Reported measurements

Experiment gives Ca2.4Sr0.6Co4O9 (powder, misfit-layered cobaltite, oxygen content 9+delta) a unit cell of a = 4.85 Å, c = 10.9 Å.
Experiments find that BaNa2MnTiB2Si6O20 (tienshanite) has a unit cell of a = 16.75 Å, c = 10.44 Å.
Experiments find that ScTaN2 (P63/mmc, powder, ScMN2-type (inverse MAX phase)) has a unit cell of a = 3.05 Å, c = 10.57 Å.
Experiments find that AlTi (P4/mmm, tetragonal P4/mmm, phase in multiphase Y-alloyed TiAl, 298 K) has a unit cell of a = 2.82 Å, c = 4.07 Å.